Reported measurements

Measurements on Zn (polycrystal, cast, 293 K) yield a linear thermal expansion coefficient of 35.4 10⁻⁶/K.

By experiment, one obtains for Ni3Al (at temperatures above 1000 C) a linear thermal expansion coefficient of 20.3 10⁻⁶/K.

By experiment, one obtains for As2S3 (amorphous, 298 K) a linear thermal expansion coefficient of 24.62 10⁻⁶/K.

By experiment, one obtains for Pu a linear thermal expansion coefficient of 55 10⁻⁶/K.

By experiment, one obtains for BeO (ceramic, wurtzite, 298 K) a linear thermal expansion coefficient of 5 10⁻⁶/K.

Measurements on W2B yield a linear thermal expansion coefficient of 6.7 10⁻⁶/K.

By experiment, one obtains for BaZr0.1Ce0.7Y0.2O3 (perovskite, oxygen-deficient (O3-delta), in air, 323 to 873 K) a linear thermal expansion coefficient of 12.1 10⁻⁶/K.

Measurements on AgBr (313 K) yield a linear thermal expansion coefficient of 34.687 10⁻⁶/K.

By experiment, one obtains for Fe (polycrystal, α, mean of electrolytic and carbonyl iron samples, 273 to 373 K) a linear thermal expansion coefficient of 11.9 10⁻⁶/K.

By experiment, one obtains for Fe (293 K) a linear thermal expansion coefficient of 11.58 10⁻⁶/K.

Measurements on GaAs (F-43m, zincblende, nominal 20-1000 C mean, from bond distances, 293 to 1273 K) yield a linear thermal expansion coefficient of 6.7 10⁻⁶/K.

By experiment, one obtains for Ga2Se3 (200 K) a linear thermal expansion coefficient of 8.14 10⁻⁶/K.

By experiment, one obtains for InP a linear thermal expansion coefficient of 4.36 10⁻⁶/K.

By experiment, one obtains for SiO2 (quartz, in the basal plane, 298 to 373 K) a linear thermal expansion coefficient of 13.79 10⁻⁶/K.

By experiment, one obtains for Cr3C2 (293 to 1273 K) a linear thermal expansion coefficient of 11.7 10⁻⁶/K.

By experiment, one obtains for CaAl2SiO6 (pyroxene, along c, 298 to 1473 K) a linear thermal expansion coefficient of 8.9 10⁻⁶/K.

Measurements on Co (P63/mmc, hcp, along c, 293 K) yield a linear thermal expansion coefficient of 14.6 10⁻⁶/K.

Measurements on Ag (83 to 273 K) yield a linear thermal expansion coefficient of 16.95 10⁻⁶/K.

Measurements on (Yb0.25Y0.25Lu0.25Er0.25)2SiO5 (along c) yield a linear thermal expansion coefficient of 9.98 10⁻⁶/K.

Measurements on La0.73Sr0.25Cr0.5Mn0.5O3 (in air) yield a linear thermal expansion coefficient of 12 10⁻⁶/K.

By experiment, one obtains for SiC (mean coefficient) a linear thermal expansion coefficient of 4.7 10⁻⁶/K.

Measurements on Na (150 K) yield a linear thermal expansion coefficient of 58 10⁻⁶/K.

Measurements on ZnTe (300 K) yield a linear thermal expansion coefficient of 8 10⁻⁶/K.

By experiment, one obtains for ZrO2 (P42/nmc, tetragonal, along a, 1423 to 2023 K) a linear thermal expansion coefficient of 12.4 10⁻⁶/K.

By experiment, one obtains for Fe (α, 293 to 373 K) a linear thermal expansion coefficient of 11.5 10⁻⁶/K.

By experiment, one obtains for Eu (600 K) a linear thermal expansion coefficient of 19 10⁻⁶/K.

Measurements on Si3N4 (P63/m, β, mean) yield a linear thermal expansion coefficient of 3.6 10⁻⁶/K.

Measurements on Cr (293 to 973 K) yield a linear thermal expansion coefficient of 9.4 10⁻⁶/K.

Measurements on Ni (99.99% purity, 293 to 373 K) yield a linear thermal expansion coefficient of 13 10⁻⁶/K.

By experiment, one obtains for SiO2 (amorphous, fused silica, 273 to 573 K) a linear thermal expansion coefficient of 0.56 10⁻⁶/K.

Measurements on Mg (averaged over directions, 600 K) yield a linear thermal expansion coefficient of 31 10⁻⁶/K.

By experiment, one obtains for Sr (273 K) a linear thermal expansion coefficient of 20 10⁻⁶/K.